## ThIr5 (P6/mmm, CaZn5 type)
Lab-measured results
unit cell: a = 5.315 Å, c = 4.288 Å

## Sr(Ni0.33Ta0.67)O3 (hexagonal ordered Ba(Sr0.33Ta0.67)O3 type)
Lab-measured results
unit cell: a = 5.607 Å, c = 6.923 Å

## TlI3 (orthorhombic)
Lab-measured results
unit cell: a = 6.48 Å, b = 9.45 Å, c = 10.56 Å

## Ca2Al1.5Mn1.5(SiO4)3OH (piemontite, 298 K)
Lab-measured results
unit cell: a = 8.95 Å, b = 5.7 Å